Experimental results

Eu2O3 (cubic) | measured | density 7.3 g/cm³